Reported measurements

Experiment gives Cr0.4Mo0.6N (film, magnetron sputtered, before sulfurizing, 298 K) a nanoindentation hardness of 27.5 GPa.

Experiments find that Ce0.9Gd0.1O1.95 (ceramic, with 2 cation % Co sintering aid) has a nanoindentation hardness of 11.8 GPa.

Experiment gives Si ((111) face, about 20 nm indentation depth) a nanoindentation hardness of 11 GPa.

Experiments find that Cu (film, 500 nm electroplated, aged 7 days in air, annealed 150 C then 250 C) has a nanoindentation hardness of 1.29 GPa.

Experiments find that TiN (film, sputtered single-layer film on tungsten carbide, maximum value versus depth) has a nanoindentation hardness of 23.9 GPa.

Experiment gives CoCrFeNiCu (film, fcc, magnetron sputtered coating) a nanoindentation hardness of 7.3 GPa.

Experiment gives C (amorphous, film, ta-C, ultrathin film, 60 degree ion incidence) a nanoindentation hardness of 31 GPa.

Experiment gives CrN (film, vacuum-arc coating, 0.5 kV pulsed bias) a nanoindentation hardness of 19.3 GPa.

Experiments find that TiB2 (film) has a nanoindentation hardness of 31 GPa.

Experiments find that Ti0.45Cr0.55N (film, vacuum-arc coating, 0.5 kV pulsed bias) has a nanoindentation hardness of 31.6 GPa.

Experiment gives YB6 (Pm-3m, CaB6 type) a nanoindentation hardness of 24.6 GPa.

Experiment gives Cu (film, 500 nm electroplated, aged 7 days in air, annealed 250 C) a nanoindentation hardness of 1.36 GPa.

Experiments find that TiN1.05 (Fm-3m, film, NaCl type, HiPIMS film, -200 V substrate bias, 724 nm thick, columnar) has a nanoindentation hardness of 12.9 GPa.

Experiment gives Si (crystalline, approximate value) a nanoindentation hardness of 10 GPa.